Experimental results

Measurements on GaI3 (Cmcm) yield a melting point of 213 °C.